| composition | density [g/cm³], experimental |
|---|---|
| CuAl6(PO4)4(OH)8(H2O)4 (turquoise) | 2.7 |